## Li0.5Fe1.5CrO4 (spinel, 0 K)
Lab-measured results
saturation moment per atom: 0.12 μB

## Fe0.01Pd0.99 (disordered fcc, approximate, per Fe atom, low temperature)
Lab-measured results
saturation moment per atom: 0.08 μB

## Tb0.1Zr0.9Fe2 (4.2 K)
Lab-measured results
saturation moment per atom: 0.967 μB

## Tm (low field, ferrimagnetic antiphase domain state, along c)
Lab-measured results
saturation moment per atom: 1.001 μB

## Zn0.95Co0.05O (film, PLD film on R-cut sapphire)
Lab-measured results
saturation moment per atom: 0.065 μB

## GdFeSi (P4/nmm, PbFCl type)
Lab-measured results
saturation moment per atom: 2.37 μB

## CdCr2Se4 (Fd-3m, spinel, 4.2 K)
Lab-measured results
saturation moment per atom: 0.86 μB

## Mg1.1333Fe1.8V0.0667O4 (Fd-3m, ceramic, spinel, slowly cooled at 10 C/h, 0 K)
Lab-measured results
saturation moment per atom: 0.197 μB

## GdNi5 (P6/mmm, CaCu5 type, saturation moment per rare earth ion, Ni non-magnetic)
Lab-measured results
saturation moment per atom: 1.13 μB

## La0.85Ba0.15MnO3 (R-3c, polycrystal, rhombohedral perovskite)
Lab-measured results
saturation moment per atom: 0.716 μB

## ZrZn2 (sample B, 0 K)
Lab-measured results
saturation moment per atom: 0.0433 μB

## Dy (0 K)
Lab-measured results
saturation moment per atom: 10 μB

## Zn0.85Co0.15O (film)
Lab-measured results
saturation moment per atom: 0.15 μB

## Co2MnGa (cubic Heusler)
Lab-measured results
saturation moment per atom: 1.01 μB

## Ni0.95Mn0.05 (at elevated temperature, not extrapolated to 0 K, 298 K)
Lab-measured results
saturation moment per atom: 0.64 μB

## CoFe2O4 (inverse spinel)
Lab-measured results
saturation moment per atom: 0.529 μB

## Co
Lab-measured results
saturation moment per atom: 1.753 μB

## Co (bulk metal)
Lab-measured results
saturation moment per atom: 1.7 μB

## HoIr2 (Fd-3m, cubic Laves)
Lab-measured results
saturation moment per atom: 2.48 μB

## Y3Fe27.4V1.6H2.2 (C2/m, powder, 4.2 K)
Lab-measured results
saturation moment per atom: 1.68 μB

## U2Co11
Lab-measured results
saturation moment per atom: 0.185 μB

## Mn3.429Cr0.571N0.85725 (powder, perovskite type)
Lab-measured results
saturation moment per atom: 0.126 μB

## SmCo4BH
Lab-measured results
saturation moment per atom: 0.391 μB

## Mn0.880Mg0.272Fe1.848O4.0286 (ceramic, extrapolated to 0 K from 77-293 K, 0 K)
Lab-measured results
saturation moment per atom: 0.482 μB